Experiment gives KInSnSe4 (γ, cubic) a density of 4.5 g/cm³.
Experiment gives Li2S (Fm-3m, CaF2 type) a density of 1.7 g/cm³.
Experiments find that AgAlGe4S10 (calculated from X-ray cell, 200 K) has a density of 3.2 g/cm³.
Experiment gives NiTe1.2 (powder) a density of 8.1 g/cm³.
Experiments find that Ca3Fe2(SiO4)3 (Ia-3d, andradite garnet, from specific gravity, natural gem material) has a density of 3.9 g/cm³.
Experiments find that C (pyrolytic carbon, 293 K) has a density of 2.2 g/cm³.
Experiment gives Hg3CrO4S2 (edoylerite, monoclinic, calculated from X-ray cell) a density of 7.1 g/cm³.
Experiment gives Si3N4 (ceramic, hot-pressed, nonporous, with 1 to 5% MgO additive) a density of 3.2 g/cm³.
Experiments find that CaF2(HF)2 has a density of 2.6 g/cm³.
Experiment gives Ag4.8Hg1.6GeSe6 (γ, orthorhombic) a density of 7.2 g/cm³.
Experiment gives MgTiO3 (geikielite, natural mineral, may contain a little Fe, specific gravity) a density of 4 g/cm³.
Experiments find that Pr2Si2O7 (P21/c, powder, type G (pseudo-orthorhombic, P21/n), 293 K) has a density of 4.9 g/cm³.
Experiments find that Cu (1173 K) has a density of 8.6 g/cm³.
Experiment gives Al2O3 (ceramic, 99.9% alumina, transparent grade) a density of 4 g/cm³.
Experiment gives Sm2O2SO4 (directly measured, not X-ray density) a density of 6.5 g/cm³.
Experiments find that B2O3 (amorphous, 273 K) has a density of 1.9 g/cm³.